Some typical values of the band gap are 0 eV for CeIr₂, 3.2 eV for CeO₂, 1.8 eV for ZnCe₆Si₂S₁₄ and 0 eV for CeRh₂.